Measured properties

## MgO (Fm-3m, rocksalt, 300 K)
Experimental results
band gap: 7.77 eV

## Si (diamond, 298 K)
Experimental results
band gap: 1.1 eV

## Tb2Sn3Se9
Experimental results
band gap: 1.24 eV

## C (polycrystal, diamond, CVD diamond)
Experimental results
band gap: 5.5 eV

## GaN (P63mc, wurtzite, 300 K)
Experimental results
band gap: 3.44 eV

## PbS (0 K)
Experimental results
band gap: 0.29 eV

## Bi2O3 (α, monoclinic)
Experimental results
band gap: 2.85 eV

## CdIn2Se4 (from electrical measurements, n-type, electrical measurements)
Experimental results
band gap: 1.45 eV

## CuInSe2 (I-42d, chalcopyrite)
Experimental results
band gap: 0.95 eV

## KI
Experimental results
band gap: 6.2 eV

## InP (direct, extrapolated to 0 K by Varshni fit, photoreflectance, 0 K)
Experimental results
band gap: 1.43 eV

## As (amorphous, grey amorphous, 300 K)
Experimental results
band gap: 1.2 eV

## Na4CdGe2S7 (monoclinic)
Experimental results
band gap: 3.35 eV

## SbSI (indirect, microrods)
Experimental results
band gap: 1.84 eV

## BN (cubic, indirect, derived from free exciton emission, cathodoluminescence)
Experimental results
band gap: 6.17 eV

## EuS (Fm-3m, NaCl type)
Experimental results
band gap: 1.7 eV

## Cs2Ge4Se10 (monoclinic)
Experimental results
band gap: 2.41 eV

## Bi4Ge3O12 (I-43d, eulytite, approximate value, 298 K)
Experimental results
band gap: 4.1 eV

## YFeO3
Experimental results
band gap: 2.6 eV

## Ga2O3 (C2/m, β)
Experimental results
band gap: 4.9 eV

## S (Fddd, α, 300 K)
Experimental results
band gap: 2.6 eV

## Ga0.51In0.49P (film, low temperature, band-gap emission peak, MBE epilayer on GaAs, cathodoluminescence)
Experimental results
band gap: 1.97 eV

## AlN (P63mc, wurtzite, direct, 300 K)
Experimental results
band gap: 6.14 eV

## SnS (film, narrowest among sol-gel films annealed in different atmospheres)
Experimental results
band gap: 1.1 eV